Measured properties

Nd1.5Gd0.5Fe16CoN2.9 (R-3m, powder, Th2Zn17 type, 300 K) by measurement -> saturation moment per atom 1.636 μB
MgFe2O4 (Fd-3m, polycrystal, spinel, quenched from 1200 C) by measurement -> saturation moment per atom 0.296 μB
Gd (bulk value, 5 K) by measurement -> saturation moment per atom 7.44 μB
Y3Fe4AlO12 (Ia-3d, garnet) by measurement -> saturation moment per atom 0.085 μB
Ba3Zn2Fe24O41 (Z-type) by measurement -> saturation moment per atom 0.549 μB
PrOs2 by measurement -> saturation moment per atom 0.487 μB
MnSi by measurement -> saturation moment per atom 0.18 μB
Y2Co7B3 (at 7 T, 4 K) by measurement -> saturation moment per atom 0.177 μB
Au4V (I4/m, Ni4Mo type) by measurement -> saturation moment per atom 0.184 μB
Co2MnSi (Heusler) by measurement -> saturation moment per atom 1.23 μB
Fe (absolute saturation, extrapolated to 0 K) by measurement -> saturation moment per atom 2.2 μB
(Fe0.8Ni0.2)4N (Pm-3m, powder, γ' perovskite-type, 80 K) by measurement -> saturation moment per atom 1.39 μB